Laboratory data

In the laboratory, Ag2Se (orthorhombic, along b, 295 to 373 K) shows a linear thermal expansion coefficient of 39.65 10⁻⁶/K.

According to lab measurements, BeAl2O4 (chrysoberyl, along b, 298 K) has a linear thermal expansion coefficient of 5.8 10⁻⁶/K.

In the laboratory, Pt0.678Rh0.322 (273 to 573 K) shows a linear thermal expansion coefficient of 9.27 10⁻⁶/K.

According to lab measurements, NaI (cubic) has a linear thermal expansion coefficient of 44.7 10⁻⁶/K.

In the laboratory, Al2O3 (ceramic, α, 99.5% pure, bulk density 3.87 g/cm3, 298 to 1273 K) shows a linear thermal expansion coefficient of 8.3 10⁻⁶/K.

According to lab measurements, Si3N4 (ceramic, hot isostatically pressed reaction-bonded, 293 to 1273 K) has a linear thermal expansion coefficient of 3.2 10⁻⁶/K.

In the laboratory, CdCO3 (along c) shows a linear thermal expansion coefficient of 19 10⁻⁶/K.

In the laboratory, Ta (Im-3m, film, α (bcc)) shows a linear thermal expansion coefficient of 6.9 10⁻⁶/K.

According to lab measurements, CeSi (293 to 873 K) has a linear thermal expansion coefficient of 13.9 10⁻⁶/K.

According to lab measurements, Al2O3 (hexagonal) has a linear thermal expansion coefficient of 5.5 10⁻⁶/K.

In the laboratory, SiO2 (ceramic, α quartz, mean up to the stated temperature) shows a linear thermal expansion coefficient of 22.2 10⁻⁶/K.

In the laboratory, Fe2TiO5 (pseudobrookite, along a) shows a linear thermal expansion coefficient of 10.9 10⁻⁶/K.